[measured] Al (film, at 1500 nm, freshly evaporated opaque film): reflectance = 97.4 %
[measured] CuFe2S3 (at 540 nm, cubanite, maximum): reflectance = 41 %
[measured] Rh (film, at 200 nm): reflectance = 52.3 %
[measured] MnS (Fm-3m, at 546 nm, alabandite): reflectance = 22.8 %